Measured properties

| composition | Debye temperature [K], lab-measured |
|---|---|
| Sn (gray) | 212 |
| H2 (hexagonal) | 110 |
| Fe2.55Mn0.45Al2Si3O12 (Ia-3d, garnet, Hill average from single-crystal elastic constants, elastic, 298 K) | 737.6 |
| MgO (at T about half the Debye temperature, calorimetric) | 800 |
| Tl (P63/mmc, α, A3) | 78.5 |
| KF (Fm-3m, rocksalt, low-temperature limit, calorimetric) | 333 |
| Nb0.9Ta0.1 | 271 |
| YH2 | 537 |
| Tb (calorimetric) | 175 |
| NbC0.845 (partially ordered, calorimetric) | 311 |
| CsBr (Pm-3m, CsCl type, Hill average of single-crystal constants, elastic, 298 K) | 136.7 |
| K (approximate, rounded value) | 100 |